{"formula": "Th3Bi4 (I-43d, D7_3)", "source": "measured", "unit cell": "a = 9.559 Å"}
{"formula": "CsScF4 (TlAlF4-related)", "source": "measured", "unit cell": "a = 7.984 Å, c = 6.796 Å"}
{"formula": "DyFe3(BO3)4 (P3121, powder, 11B-enriched, 300 K)", "source": "measured", "unit cell": "a = 9.544 Å, c = 7.568 Å"}
{"formula": "Hg16Ni6(CO3)12(OH)12(H3O)8(H2O)3 (P63, szymanskiite)", "source": "measured", "unit cell": "a = 17.415 Å, c = 6.011 Å"}
{"formula": "ErCu2In (Fm-3m, MnCu2Al type)", "source": "measured", "unit cell": "a = 6.581 Å"}
{"formula": "KCN (rock-salt type (radical centres), phase stable above -60 C)", "source": "measured", "unit cell": "a = 6.51 Å"}
{"formula": "MgB2O4(H2O)3 (pinnoite)", "source": "measured", "unit cell": "a = 7.617 Å, c = 8.19 Å"}
{"formula": "(Bi(Bi2S3)9I3)0.667 (powder, hexagonal)", "source": "measured", "unit cell": "a = 15.66 Å, c = 4.02 Å"}
{"formula": "PdSn4 (PtSn4 type)", "source": "measured", "unit cell": "a = 6.4 Å, b = 6.43 Å, c = 11.44 Å"}
{"formula": "AgO (298 K)", "source": "measured", "unit cell": "a = 5.852 Å, b = 3.478 Å, c = 5.495 Å"}
{"formula": "Al2O3 (R-3c, corundum)", "source": "measured", "unit cell": "a = 4.75 Å, c = 12.96 Å"}
{"formula": "Rh2CuSn (Heusler)", "source": "measured", "unit cell": "a = 6.146 Å"}
{"formula": "Pb (Fm-3m, fcc)", "source": "measured", "unit cell": "a = 4.91 Å"}
{"formula": "LiNaSO4 (hexagonal)", "source": "measured", "unit cell": "a = 7.64 Å"}
{"formula": "Na2FeMgAl(PO4)3 (qingheiite-(Fe2+), monoclinic, natural mineral, ideal formula)", "source": "measured", "unit cell": "a = 11.91 Å, b = 12.383 Å, c = 6.372 Å"}
{"formula": "SrSr0.5Ta0.5O2.75 (perovskite, pseudocubic subcell, cube root of volume per formula unit)", "source": "measured", "unit cell": "a = 4.17 Å"}